compound, source, unit cell
"Cs2LiPrCl6 (Fm-3m, elpasolite (cubic K2NaAlF6 type))", lab-measured, a = 10.65 Å
BaSr2UO6 (orthorhombic distorted perovskite), lab-measured, "a = 6.26 Å, b = 8.76 Å, c = 6.13 Å"
"AgZn (Pm-3m, β, CsCl type)", lab-measured, a = 3.15 Å
HgBa2CaCu2O6 (annealed in O2), lab-measured, "a = 3.86 Å, c = 12.71 Å"
(NH4)2Ca(SO4)2(H2O) (koktaite), lab-measured, "a = 10.17 Å, b = 7.15 Å, c = 6.34 Å"
"NiZn (P4/mmm, β1, CuAu (L1_0) type, at 50 at.% Ni)", lab-measured, "a = 2.75 Å, c = 3.19 Å"
ZrO2 (monoclinic), lab-measured, "a = 5.15 Å, b = 5.21 Å, c = 5.32 Å"
"Ca3(BO3)2 (R-3c, takedaite)", lab-measured, "a = 8.64 Å, c = 11.85 Å"